formula, source, density [g/cm³]
ZrO2 (baddeleyite), measured, 5.826
Ni (99.98% Ni commercial grade), measured, 8.91
"Al(NO3)3(H2O)9 (P21/c, monoclinic)", measured, 1.724
Cs2BaCl4 (Eu-doped), measured, 3.75
P4S3 (Pnma), measured, 2.03
"Fe (purified iron, 0.05% impurity, hydrogen annealed)", measured, 7.88
Co9S8, measured, 5.321
"PdF2 (P42/mnm, rutile)", measured, 5.85
CdF2 (cubic), measured, 6.39
"Cu(UO2)2(PO4)2(H2O)11 (I4/mmm, torbernite)", measured, 3.22
"P (cubic, 293 K)", measured, 1.82
CI4, measured, 4.32
"K2NaZnB5O10 (C2/c, monoclinic, calculated from X-ray cell)", measured, 2.663
"Ti3InN (cubic, X-ray density)", measured, 6.15
"NH4NO3 (V, orthorhombic)", measured, 1.75
Fe2O3 (powder), measured, 5.23
FeOOH (goethite (α)), measured, 4.27
"Cs2GeTe4 (orthorhombic, X-ray density from lattice parameters)", measured, 5.06
NaAlSi3O8, measured, 2.61
Ta (bulk), measured, 16.6
"EuCrO3 (perovskite, from unit-cell volume)", measured, 7.604
Tl2CO3, measured, 7.2
"Hg (R-3m, solid below melting point, calculated from X-ray cell)", measured, 14.4
"Ag2ZnGeS4 (tetragonal, calculated from X-ray cell)", measured, 4.6799